composition, source, density [g/cm³]
"Dy (P63/mmc, hcp)", experimental, 8.567
Co4Zr, experimental, 8.3
"Na3Mn4Te6 (C2/m, X-ray density)", experimental, 3.952
Al2O3 (amorphous), experimental, 3.4
"(NH4)2SiF6 (bararite, hexagonal)", experimental, 2.15
"Sr2MnGe2OS6 (tetragonal, calculated from lattice parameters)", experimental, 3.45
NiAl2O4 (cubic), experimental, 4.45
"MnSi (P213, cubic)", experimental, 5.98
"K1.28Pt4Ge4 (I4/mcm, tetragonal, directly measured, not X-ray density)", experimental, 10.79
"Pu (Im-3m, ε, 763 K)", experimental, 16.51
"Mg3Al8BeO16 (taaffeite, specific gravity of natural mineral)", experimental, 3.62
LuB4, experimental, 7.37
Sr (fcc), experimental, 2.578
Mg(OH)2, experimental, 2.34
"Ag2Cr2O7 (P-1, triclinic)", experimental, 4.74
"Na (specific gravity 60/60 F, 289 K)", experimental, 0.97